Measured properties

- Bi3(PO4)2O(OH) (petitjeanite): unit cell (measured) a = 9.798 Å, b = 7.25 Å, c = 6.866 Å